Values from experiment

By experiment, one obtains for K (sublimation energy, 0 K) a cohesive energy of 21.5 kcal/mol.
By experiment, one obtains for Re (standard enthalpy of formation of gaseous atoms) a cohesive energy of 187 kcal/mol.